The band gap of LaRu2 is 0 eV, as it is metallic. BiLa is a metal ($E_g$ = 0 eV).